| composition | standard entropy [cal/(mol K)], lab-measured |
|---|---|
| FeTe2 (frohbergite, 298 K) | 23.94 |
| KO2 (tetragonal, 298 K) | 29.3 |
| Y (298.15 K) | 10.63 |
| PbSe (Fm-3m, NaCl type, 298 K) | 24.5 |
| RbClO4 (298 K) | 38.4 |
| NiTi2 (fcc, 298 K) | 20 |
| K3AlF6 (298 K) | 68 |
| C (diamond, 298 K) | 0.568 |